Sn (304 K) by measurement -> linear thermal expansion coefficient 24 10⁻⁶/K
SiC (ceramic, typical commercial ceramic, 298 to 673 K) by measurement -> linear thermal expansion coefficient 3.8 10⁻⁶/K